In the laboratory, SiC (ceramic, α, pressureless sintered, about 96-99% dense, with sintering additives, 293 to 373 K) shows a linear thermal expansion coefficient of 3 10⁻⁶/K.

According to lab measurements, Mg2Al4Si5O18 (cordierite, 298 to 573 K) has a linear thermal expansion coefficient of 1.3 10⁻⁶/K.

According to lab measurements, SrTiO3 (listed for cooling from 900 °C) has a linear thermal expansion coefficient of 10.3 10⁻⁶/K.

In the laboratory, Pt (773 K) shows a linear thermal expansion coefficient of 10 10⁻⁶/K.

In the laboratory, Te (trigonal, along c, 298 K) shows a linear thermal expansion coefficient of -1.7 10⁻⁶/K.

In the laboratory, Sr0.7Ce0.3Mn0.9Cr0.1O3 (ceramic, mean, oxygen-deficient (3-delta), 1073 to 1573 K) shows a linear thermal expansion coefficient of 15.9 10⁻⁶/K.

In the laboratory, ZrW2O8 (cubic β, 430 to 950 K) shows a linear thermal expansion coefficient of -4.9 10⁻⁶/K.

In the laboratory, Ti (673 K) shows a linear thermal expansion coefficient of 9.4 10⁻⁶/K.

In the laboratory, BN (ceramic, hexagonal, hot isostatically pressed) shows a linear thermal expansion coefficient of 4.1 10⁻⁶/K.

According to lab measurements, Ba3Gd3Co2Fe2Cu2O18 (double perovskite, oxygen-deficient (O6-delta), high-temperature range, may include chemical expansion, 873 to 1173 K) has a linear thermal expansion coefficient of 15.7 10⁻⁶/K.

In the laboratory, Sc (P63/mmc, close-packed hexagonal) shows a linear thermal expansion coefficient of 10 10⁻⁶/K.

According to lab measurements, MgO (periclase, 293 to 1273 K) has a linear thermal expansion coefficient of 14 10⁻⁶/K.

In the laboratory, ZrB2 (293 to 1623 K) shows a linear thermal expansion coefficient of 7.5 10⁻⁶/K.

In the laboratory, La (150 K) shows a linear thermal expansion coefficient of 3.8 10⁻⁶/K.

In the laboratory, CdLi (800 K) shows a linear thermal expansion coefficient of 56 10⁻⁶/K.

In the laboratory, C (amorphous, glassy carbon, 293 K) shows a linear thermal expansion coefficient of 3.1 10⁻⁶/K.

According to lab measurements, Mg (P63/mmc, along c) has a linear thermal expansion coefficient of 25.1 10⁻⁶/K.

In the laboratory, U (α, along c, 293 to 923 K) shows a linear thermal expansion coefficient of 34.2 10⁻⁶/K.

In the laboratory, C (Fd-3m, diamond, 298 K) shows a linear thermal expansion coefficient of 0.89 10⁻⁶/K.

According to lab measurements, SiC (ceramic, α, sintered, 973 to 2273 K) has a linear thermal expansion coefficient of 5.3 10⁻⁶/K.

According to lab measurements, Ti5Si3 (hexagonal, along c, 298 to 1273 K) has a linear thermal expansion coefficient of 15.6 10⁻⁶/K.

According to lab measurements, Cu (polycrystal, 273 to 773 K) has a linear thermal expansion coefficient of 18.2 10⁻⁶/K.

According to lab measurements, Cd (P63/mmc, hcp (A3), mean, 274 to 373 K) has a linear thermal expansion coefficient of 29.4 10⁻⁶/K.

In the laboratory, LaN (90 to 700 K) shows a linear thermal expansion coefficient of 9 10⁻⁶/K.